Values from experiment

Experiment gives Bi0.26Tl0.74 (disordered state, not confirmed by diffraction) a superconducting temperature of 4.4 K.
Experiment gives Ta0.155Nb0.155Ti0.23U0.23Hf0.23 (bcc) a superconducting temperature of 3.2 K.
Experiment gives Ba0.5K0.5Fe2As2 a superconducting temperature of 36 K.
Experiments find that Na2Mo6S8 (Chevrel, PbMo6S8 type) has a superconducting temperature of 8.6 K.
Experiment gives YBa2Cu3O6.65 (film, underdoped, oxygen deficiency 0.35, (110)-oriented film) a superconducting temperature of 60 K.
Experiment gives ErBa2Cu3O7 (transition midpoint) a superconducting temperature of 92.4 K.
Experiment gives PbMo5.1S6 a superconducting temperature of 14 K.
Experiment gives YBa2Cu2.9Fe0.1O6.99 (polycrystal) a superconducting temperature of 74 K.
Experiment gives Ti0.4V0.6 (bcc) a superconducting temperature of 8 K.
Experiments find that LaGe2 (orthorhombic, distorted ThSi2 type) has a superconducting temperature of 2.2 K.
Experiments find that Ta (bcc) has a superconducting temperature of 4.3 K.
Experiment gives K0.1Li0.02WO2.88F0.12 (onset) a superconducting temperature of 1.1 K.
Experiments find that HoBa2Cu3O7 (average of several reports) has a superconducting temperature of 91.1 K.
Experiments find that Ti78Nb20Al1Sb1 (cold-worked wire, quenched from 950 C before final working) has a superconducting temperature of 7 K.
Experiment gives Tl2Ba2CuO6 (2201, approximate) a superconducting temperature of 85 K.
Experiment gives Be a superconducting temperature of 0.02 K.